Measured properties

| compound | Curie temperature [°C], lab-measured |
|---|---|
| MgMn0.45Sn0.15Fe1.4O4 (ceramic) | 160 |
| NiMn0.02Fe0.8Al1.2O4 (polycrystal) | 80 |
| CoFe2O4 (grown from melt) | 510 |
| Ni | 376 |
| Co0.6Zn0.4Fe2O4 (Fd-3m, powder, spinel, M-T curve in 0.05 T) | 253 |
| Mg1.7Fe0.6V0.7O4 (Fd-3m, spinel, quenched from 850 C) | -170 |
| Fe80P16B1C3 (amorphous) | 292 |
| Ba2Mg2Fe12O22 (Y-type) | 280 |